When SiO2 (crystalline, absorption energy) is measured, the optical gap is 9.3 eV.
When Sb2S3 (film, direct, crystalline after annealing) is measured, the optical gap is 1.7 eV.
When CrPS4 (few-layer flake, direct-type Tauc plot, charge-transfer edge, differential reflectance Tauc plot) is measured, the optical gap is 2.0 eV.
When Al2O3 (band gap or two-photon absorption threshold) is measured, the optical gap is 8.3 eV.